Measured properties

- Cu (specific gravity of mineral, rounded): density (measured) 9 g/cm³
- Ca3Al2(SiO4)3 (grossular garnet): density (measured) 3.65 g/cm³
- ZnAl2Te4 (structure assignment uncertain): density (measured) 4.95 g/cm³
- Na12Ca12Mg11Al59Si133O384(H2O)235 (faujasite): density (measured) 1.91 g/cm³
- Ca2SiO4 (α): density (measured) 3.035 g/cm³
- ZnWO4 (monoclinic): density (measured) 7.87 g/cm³
- BiF3: density (measured) 7.9 g/cm³
- V2O4: density (measured) 4.65 g/cm³
- LiIO3 (α): density (measured) 4.49 g/cm³
- Ta2Si (tetragonal): density (measured) 13.54 g/cm³
- Ge (Fd-3m, diamond, printed as specific gravity, 298 K): density (measured) 5.327 g/cm³
- NiAs2 (Pnnm, rammelsbergite, calculated from cell): density (measured) 7.091 g/cm³
- Y6Ge2.5S14 (hexagonal, calculated from X-ray cell): density (measured) 4.046 g/cm³
- AgMnO4: density (measured) 4.4 g/cm³
- Ag1.55Cu0.45S (jalpaite, tetragonal (III), 298 K): density (measured) 6.8455 g/cm³
- Th(SO4)2(H2O)9 (288 to 298 K): density (measured) 2.77 g/cm³
- Cu2HgSiS4 (Pmn21, wurtz-stannite, 300 K): density (measured) 5.218 g/cm³
- K0.54Sn3.54Bi11.46Se21 (monoclinic, calculated from X-ray cell): density (measured) 7.03 g/cm³
- PbO2 (plattnerite): density (measured) 9.64 g/cm³
- Ca2P2O7 (288 to 298 K): density (measured) 3.09 g/cm³
- Y2Co17 (P63/mmc, Th2Ni17 type, X-ray density): density (measured) 8.003 g/cm³
- ZnI2 (hexagonal): density (measured) 4.74 g/cm³
- KAlSi3O8 (sanidine, synthetic): density (measured) 2.56 g/cm³
- Cu3AsS4 (enargite): density (measured) 4.44 g/cm³
- W (metal wire or fibre): density (measured) 19.3 g/cm³
- Sn (α (grey tin)): density (measured) 5.767 g/cm³
- C (P63/mmc, graphite, specific gravity of natural mineral): density (measured) 2.3 g/cm³
- SrCO3 (strontianite): density (measured) 3.78 g/cm³
- KAl2(PO4)2(OH)(H2O)2 (Pc, tinsleyite, calculated from X-ray cell): density (measured) 2.62 g/cm³
- WC (hexagonal, theoretical density): density (measured) 15.7 g/cm³
- B4C (ceramic, sintered): density (measured) 2.51 g/cm³
- Fe3O4 (Fd-3m, magnetite, specific gravity of natural mineral): density (measured) 5.18 g/cm³